Experimental results

formula & method & density [g/cm³] \\
\hline
PdBr2 (289 K) & experiment & 5.17 \\
MgSO4(H2O)1 & experiment & 2.57 \\